Measured properties

According to lab measurements, SnO2 (film, direct, low-temperature solution-processed film about 40 nm on FTO, Tauc plot) has an optical gap of 3.59 eV.
According to lab measurements, ZnTe (film, sputtered, substrate at 250 °C) has an optical gap of 2.4 eV.
In the laboratory, Si (amorphous, film, hydrogenated a-Si, Cat-CVD, about 1 um thick, Tauc plot) shows an optical gap of 1.75 eV.
According to lab measurements, NiO (film, passive film, extrapolated mobility gap) has an optical gap of 3.43 eV.
In the laboratory, ZnSb (orthorhombic, p-type, optical absorption, 297 K) shows an optical gap of 0.53 eV.
In the laboratory, InSb (1e+17 carriers per cm³, n-type, apparent absorption edge, optical absorption) shows an optical gap of 0.19 eV.
According to lab measurements, CaTiO3 (amorphous, film, Tauc-Lorentz model fit, sputtered low-density film, spectroscopic ellipsometry) has an optical gap of 3.97 eV.
According to lab measurements, BiOI (powder, pristine nanosheet powder, diffuse reflectance) has an optical gap of 1.78 eV.
In the laboratory, CaTaO2N (powder, approximate absorption onset, UV-Vis reflectance, 298 K) shows an optical gap of 2.48 eV.
In the laboratory, Ca2Ge7O16 (P-4b2, powder, diffuse reflectance) shows an optical gap of 5.5 eV.
In the laboratory, BiCuSe0.96Te0.04O (polycrystal, optical absorption, 298 K) shows an optical gap of 0.78 eV.
According to lab measurements, NiO (steepest rise of absorption, optical absorption) has an optical gap of 4.0 eV.
In the laboratory, K0.46Bi0.46Ba0.08TiO3 (ceramic, direct-gap Tauc plot, UV-visible Tauc plot) shows an optical gap of 3.05 eV.
According to lab measurements, Na2MoO4 (absorption edge from [F(R)hv]^2 plot, UV-Vis diffuse reflectance) has an optical gap of 4.57 eV.
According to lab measurements, WO3 (film, sputtered at -150 V substrate bias, weakly crystalline, (alpha h nu)^2 extrapolation, optical transmittance) has an optical gap of 2.69 eV.
In the laboratory, ZnO (P63mc, film, wurtzite, direct, film annealed at 600 °C, Tauc) shows an optical gap of 3.2 eV.
In the laboratory, Ga2Se3 (β, indirect, 77 K) shows an optical gap of 2.04 eV.
According to lab measurements, Mg0.36Zn0.64O (film, direct, upper end of linear range, near onset of MgO segregation, optical transmittance, 298 K) has an optical gap of 4.15 eV.
In the laboratory, Ce2O3 (metastable compound) shows an optical gap of 2.4 eV.
In the laboratory, Zn0.94Cd0.06O (P63mc, film, wurtzite, electrodeposited, annealed at 300 C, optical transmittance) shows an optical gap of 3.22 eV.
According to lab measurements, TiO2 (P42/mnm, rutile, indirect edge, E parallel and perpendicular to c, optical absorption edge, 80 K) has an optical gap of 3.06 eV.
According to lab measurements, CuInS2 (film, cubic, UV-vis diffuse reflectance) has an optical gap of 1.48 eV.
According to lab measurements, NiO (film, direct allowed, near-stoichiometric sputtered film, 250 nm thick, 10.7% O2, Tauc plot, 298 K) has an optical gap of 3.7 eV.
According to lab measurements, RbI (approximate one-photon absorption edge, two-photon data at 20 K) has an optical gap of 6.3 eV.
In the laboratory, Cu3SnS4 (film, orthorhombic, sulfurized sputtered precursor film, optical absorption) shows an optical gap of 1.6 eV.
According to lab measurements, SiC (6H, indirect, lowest fitted absorption edge, excitons and phonons neglected, optical absorption) has an optical gap of 3.0 eV.
According to lab measurements, P (phosphorene (black phosphorus), exciton PL peak, 5 layers thick, photoluminescence peak) has an optical gap of 0.8 eV.
In the laboratory, SnO2 (P42/mnm, rutile, direct transition, E perpendicular to c, in the basal plane) shows an optical gap of 3.7 eV.
According to lab measurements, ZnO (film, direct, undoped, sputtered, annealed in air at 500 C, Tauc plot, 298 K) has an optical gap of 3.22 eV.
According to lab measurements, Te (approximate value, 298 K) has an optical gap of 0.33 eV.
According to lab measurements, BiSeI (E perpendicular to c, in the basal plane) has an optical gap of 1.32 eV.
In the laboratory, CdTe (F-43m, film, zinc blende, undoped, spray-pyrolysed polycrystalline film, optical transmittance) shows an optical gap of 1.58 eV.